compound	Poisson's ratio (measured)
Pt0.899Ir0.101 (1473 K)	0.393
Si	0.26
Al2O3 (ceramic, commercial AD-99 alumina, specific gravity 3.83, not fully dense)	0.21
Bi (rhombohedral)	0.33
Al (polycrystal, rolled)	0.35
Se (amorphous)	0.323
U (depleted uranium, 298 K)	0.21
SiC (α)	0.16